SiO2 (amorphous, silica glass) by measurement -> Vickers hardness 8.7 GPa
Dy0.66Si9Al3O1N15 (ceramic, α-SiAlON, nominal composition, some AlN' grains, hot pressed 1620 C 120 min, 298 K) by measurement -> Vickers hardness 20.53 GPa
SiC (ceramic, sintered, 1 kg load, 1273 K) by measurement -> Vickers hardness 8.9 GPa
HfC (ceramic, micro-hardness) by measurement -> Vickers hardness 25 GPa
Ti3Al0.75Si0.25C2 (polycrystal, 10 N load, approximate, 298 K) by measurement -> Vickers hardness 4 GPa
UN (Fm-3m, ceramic, NaCl type) by measurement -> Vickers hardness 4.8 GPa
TaB (Cmcm, CrB type) by measurement -> Vickers hardness 21.57 GPa
C (Fd-3m, diamond) by measurement -> Vickers hardness 90 GPa